Experimental results

| compound | volume thermal expansion coefficient [10⁻⁶/K], experimental |
|---|---|
| CaMgSi2O6 (diopside, 1073 K) | 32 |
| Mg2Al4Si5O18 (cordierite, unit cell) | 7 |
| Cu (three times linear coefficient) | 51 |
| SrB2Si2O8 (powder, pekovite, 303 K) | 15.1 |
| BiI3 (R-3, trigonal, D0_5 type, 194 to 290 K) | 160 |
| AlCl3 (mean over range, 90 to 195 K) | 60 |
| LiI (mean over a range from 273 K) | 167 |
| Be3Al2Si6O18 (beryl, 298 to 1073 K) | 2.3 |
| Ca3Al2Si3O12 (Ia-3d, grossular, from equation of state, 298 K) | 20.41 |
| Mg | 75 |
| Ir (three times linear coefficient) | 20 |
| I2 (Cmce, orthorhombic, 273 to 387 K) | 281 |
| K3PO4 (mean over range, 195 to 290 K) | 120 |
| Mg2SiO4 (γ, spinel, 297 to 1023 K) | 18.9 |
| Sm (R-3m, α (Sm-type rhombohedral), 297 K) | 38.1 |
| Sn (tetragonal, 298 K) | 64 |
| NaF (fcc, 300 K) | 99 |
| FeO (wüstite, mean up to 1000 C, approximate; Fe-deficient sample) | 34 |
| Mg0.88Fe0.12SiO3 (perovskite, 800 K) | 27 |
| KCl (100 K) | 76 |
| Y2W3O12 (film, orthorhombic, polycrystalline film on quartz substrate, 373 to 873 K) | -28.22 |
| Ca2MgSi2O7 (P-421m, akermanite (melilite), mean up to 800 C) | 33 |
| NaCl (mean over a range from 273 K) | 110 |
| KMg3AlSi3O10(OH)2 (phlogopite) | 20 |
| Zr (Hf content below 0.01%, 473 K) | 21.02 |
| Rb (solid at melting point) | 270 |
| TlCl (293 to 423 K) | 168 |
| PbTi0.90Fe0.10O3 (tetragonal perovskite, average over tetragonal phase, below Curie point, 298 to 738 K) | -11.3 |
| Pb (293 K) | 86.4 |
| SiO2 (high cristobalite, 673 to 1473 K) | 6 |
| SiO2 (α-quartz, 293 to 773 K) | 51.5 |
| KCl (78 to 287 K) | 89 |